{"formula": "La0.67Ba0.22Sr0.11Mn0.9Fe0.1O3 (Pnma, polycrystal)", "source": "lab-measured", "magnetic order": "ferromagnetic"}
{"formula": "Rb2MnF4 (I4/mmm, K2NiF4 type)", "source": "lab-measured", "magnetic order": "antiferromagnetic"}
{"formula": "NpS (Fm-3m)", "source": "lab-measured", "magnetic order": "antiferromagnetic"}
{"formula": "Fe0.6Al0.4 (disordered bcc, disordered by mechanical milling or deformation)", "source": "lab-measured", "magnetic order": "ferromagnetic"}
{"formula": "Pr0.5Sr0.5MnO3 (sample quenched rapidly in water, 4.2 K)", "source": "lab-measured", "magnetic order": "ferromagnetic"}
{"formula": "Fe5B2P (tetragonal)", "source": "lab-measured", "magnetic order": "ferromagnetic"}
{"formula": "GdPd2Si2", "source": "lab-measured", "magnetic order": "antiferromagnetic"}
{"formula": "Y0.94Gd1.07Yb0.57La0.42Al0.7Fe4.3O12 (Ia-3d, garnet)", "source": "lab-measured", "magnetic order": "ferrimagnetic"}
{"formula": "MnF3 (distorted ReO3 type, A type)", "source": "lab-measured", "magnetic order": "antiferromagnetic"}
{"formula": "MnV2O4", "source": "lab-measured", "magnetic order": "ferrimagnetic"}
{"formula": "BaZnFe17O27 (W-type hexaferrite)", "source": "lab-measured", "magnetic order": "ferrimagnetic"}
{"formula": "CaMnO3 (G-type, insulating)", "source": "lab-measured", "magnetic order": "antiferromagnetic"}
{"formula": "GdMnSi (P4/nmm, PbFCl type)", "source": "lab-measured", "magnetic order": "ferromagnetic"}
{"formula": "RbFeS2 (C2/c)", "source": "lab-measured", "magnetic order": "antiferromagnetic"}
{"formula": "Fe2O3 (α (haematite))", "source": "lab-measured", "magnetic order": "antiferromagnetic"}
{"formula": "SrCrO2H (G-type)", "source": "lab-measured", "magnetic order": "antiferromagnetic"}
{"formula": "KMnF3 (distorted cubic perovskite)", "source": "lab-measured", "magnetic order": "antiferromagnetic"}
{"formula": "Pr0.65Sr0.33Ca0.02MnO3 (polycrystal, bulk, slightly oxygen deficient (O about 2.93))", "source": "lab-measured", "magnetic order": "ferromagnetic"}
{"formula": "Fe7Se8 (NiAs type, ordered vacancies)", "source": "lab-measured", "magnetic order": "ferrimagnetic"}
{"formula": "MnGa2S4 (Pna21, beta, orthorhombic)", "source": "lab-measured", "magnetic order": "antiferromagnetic"}
{"formula": "Cr7S8 (NiAs-Cd(OH)2 type)", "source": "lab-measured", "magnetic order": "antiferromagnetic"}
{"formula": "LiTbF4 (scheelite)", "source": "lab-measured", "magnetic order": "ferromagnetic"}
{"formula": "Y3Fe5O12 (garnet)", "source": "lab-measured", "magnetic order": "ferrimagnetic"}
{"formula": "La0.815Sr0.185MnO3 (Pnma, orthorhombic Pbnm, spins almost along c)", "source": "lab-measured", "magnetic order": "ferromagnetic"}
{"formula": "PrBa2Cu3O7 (orthorhombic Cu-1212C type, Pr sublattice, for Pr)", "source": "lab-measured", "magnetic order": "antiferromagnetic"}
{"formula": "ErCu3Mn4O12 (Im-3, A-site-ordered perovskite)", "source": "lab-measured", "magnetic order": "ferrimagnetic"}
{"formula": "FePd1.6Pt1.4 (canted, low-temperature structure)", "source": "lab-measured", "magnetic order": "ferrimagnetic"}
{"formula": "NpSn3", "source": "lab-measured", "magnetic order": "antiferromagnetic"}
{"formula": "CaIrO3 (Cmcm, post-perovskite, stripe-type, canted with weak ferromagnetic component along b)", "source": "lab-measured", "magnetic order": "antiferromagnetic"}
{"formula": "Ni3.035Al0.965 (Pm-3m, Cu3Au type, weakly ferromagnetic)", "source": "lab-measured", "magnetic order": "ferromagnetic"}
{"formula": "GdIn3 (Pm-3m, AuCu3 type)", "source": "lab-measured", "magnetic order": "antiferromagnetic"}
{"formula": "DyMnO3 (Pnma, orthorhombic)", "source": "lab-measured", "magnetic order": "antiferromagnetic"}